Laboratory data

composition	melting point (lab-measured) [°C]
P (white, alpha-P4, ultrapure)	44.25
Li2CrO4	495
HgSe	799
ZnCl2	318
K3Th2F11	887
TiAu (Pm-3m, γ (CsCl type), congruent)	1490
S (S8 rings)	115
Ce2O3	2142